- Fe3O4 (octahedral Fe2+/Fe3+ site, for Fe, 298 K): hyperfine field (lab-measured) 460 kOe
- GeFe2O4 (normal spinel, Fe2+ on octahedral B site, extrapolated to 0 K, for Fe, 0 K): hyperfine field (lab-measured) 163 kOe
- CuCr2Te4 (Fd-3m, spinel, dilute I impurity on Te site, from 129mTe decay, for I, 77 K): hyperfine field (lab-measured) 48 kOe
- GdFeO3 (for Fe, 1.1 to 7 K): hyperfine field (lab-measured) 540 kOe